| compound | heat of fusion [kJ/mol], measured |
|---|---|
| CaF2 (β, 1691 K) | 30 |
| Br2 (solid) | 11 |
| Yb | 7.5 |
| KCl (Fm-3m, B1) | 26 |
| PuF6 | 19 |
| HgCl2 | 19 |
| La (cI) | 6.2 |
| PSBr3 (Pa-3, sublimation minus vaporisation heat) | 11 |
| H2SO4(H2O) | 20 |
| KBF4 | 18 |
| MgCl2 (hexagonal) | 43 |
| Ga (β) | 2.7 |
| K2SO4 | 36 |
| CaI2 | 42 |
| Na2SO4 | 24 |
| Al | 11 |